Values from experiment

Al2Cu (I4/mcm, tetragonal) by measurement -> density 4.34 g/cm³
Ho2O3 by measurement -> density 8.36 g/cm³
CuFeS2 (I-42d, chalcopyrite) by measurement -> density 4.28 g/cm³
GeSe3 (amorphous, 293 K) by measurement -> density 4.355 g/cm³
H3NBH3 (tetragonal (high-temperature), from X-ray cell) by measurement -> density 0.74 g/cm³
PbClOH (paralaurionite) by measurement -> density 6.2 g/cm³
U (bcc, high-temperature phase) by measurement -> density 18.06 g/cm³
Na2BeF4 (α' (orthorhombic)) by measurement -> density 2.64 g/cm³
SiO2 (amorphous, quartz amorphised by neutron irradiation, 1.5e20/cm2) by measurement -> density 2.26 g/cm³
V (printed as specific gravity) by measurement -> density 6.1 g/cm³
Y2O2S (Tb-activated phosphor) by measurement -> density 4.9 g/cm³
BN (hexagonal B12) by measurement -> density 2.25 g/cm³